## MnBr2(H2O)4 (298 K)
Measured results
formation enthalpy: -380.1 kcal/mol

## CaSiO3 (pseudowollastonite, 298 K)
Measured results
formation enthalpy: -389.2 kcal/mol

## Ca3Sb2 (298 K)
Measured results
formation enthalpy: -174 kcal/mol

## N2H6SO4
Measured results
formation enthalpy: -229.6 kcal/mol